Ce (P63/mmc, double hcp, 298 K) by measurement -> unit cell a = 3.677 Å, c = 11.862 Å
Ce2S3 (I-43d, defective Th3P4 type) by measurement -> unit cell a = 8.635 Å
Os0.5Ru0.5 (hP2) by measurement -> unit cell a = 2.719 Å
EuMnO3 (orthorhombic perovskite, quenched from 1400 C in air) by measurement -> unit cell a = 5.336 Å, b = 5.842 Å, c = 7.451 Å
BaTaO2N (Pm-3m, powder, cubic perovskite) by measurement -> unit cell a = 4.112 Å
TaNi1.5Ge0.5 (P63/mmc, MgZn2 type) by measurement -> unit cell a = 4.845 Å, c = 7.836 Å
Ga0.96Mn0.04As (film, as-grown MBE, As2/Ga flux ratio 5, with As antisites and Mn interstitials) by measurement -> unit cell a = 5.663 Å
MgAlB14 by measurement -> unit cell a = 5.848 Å, b = 10.313 Å, c = 8.115 Å
H2O (P42/nmc, ice VI, quenched, at atmospheric pressure, 100 K) by measurement -> unit cell a = 6.27 Å, c = 5.79 Å
CeInAu (P-62m, powder, Fe2P type) by measurement -> unit cell c = 4.256 Å
Cr2Se3 (powder, M (monoclinic, I2/m), I2/m setting) by measurement -> unit cell a = 6.227 Å, b = 3.582 Å, c = 11.528 Å
MgCd (orthorhombic, ordered) by measurement -> unit cell a = 5.005 Å, b = 3.222 Å, c = 5.27 Å
Bi2MoO6 (γ'', orthorhombic, metastable) by measurement -> unit cell a = 11.9 Å, b = 11.9 Å
Bi2Te2Se (kawazulite) by measurement -> unit cell c = 29.66 Å
Cu2PbSiS4 (α, trigonal) by measurement -> unit cell a = 6.051 Å
Si (rounded to two digits, 298 K) by measurement -> unit cell a = 5.4 Å
Cs2Th(MoO4)3 by measurement -> unit cell a = 5.257 Å, b = 9.734 Å, c = 26.847 Å
LuIr1.1Sn3.6 (tetragonal, approximate composition) by measurement -> unit cell a = 13.708 Å, c = 9.666 Å
Rb(UO2)(NO3)3 (R-3c) by measurement -> unit cell a = 9.36 Å, c = 18.88 Å
Pb8Na2(PO4)6 (P63/m, apatite) by measurement -> unit cell a = 9.734 Å
CaAl2Si6O16(H2O)4 (yugawaralite, natural mineral, Pa setting) by measurement -> unit cell a = 10.034 Å, b = 13.997 Å, c = 6.725 Å
PtIn2 (Fm-3m, C1 (fluorite or antifluorite type)) by measurement -> unit cell a = 6.35 Å
Fe5Ge3 (P63/mmc, B8_2) by measurement -> unit cell a = 4.008 Å, c = 5.009 Å
CoGe2 (CoGe2 type, orthorhombic pseudotetragonal) by measurement -> unit cell a = 5.681 Å, b = 5.681 Å, c = 10.811 Å
CuGaS2 (F-43m, film, sphalerite, cubic sphalerite subcell, spray pyrolysis) by measurement -> unit cell a = 5.33 Å
MnSnCl6(H2O)6 (rhombohedral, hexagonal axes) by measurement -> unit cell c = 11.23 Å
ErMnO3 (hexagonal) by measurement -> unit cell a = 6.112 Å, c = 11.4 Å
ErSi (FeB type, high-temperature phase) by measurement -> unit cell a = 7.772 Å, b = 3.785 Å, c = 5.599 Å
Al0.2Si1.8N1.8O1.2 (O-SiAlON, orthorhombic) by measurement -> unit cell b = 8.904 Å
Sc0.0068U0.9932Be13 by measurement -> unit cell a = 10.254 Å
Ca9B26O34(OH)24Cl4(H2O)13 (pringleite) by measurement -> unit cell a = 12.759 Å, b = 13.06 Å, c = 9.733 Å
Ta3Sb (Pm-3n, A15) by measurement -> unit cell a = 5.26 Å